Experimental results

[measured] I2 (orthorhombic, 298 K): heat capacity = 54.4 J/(mol K)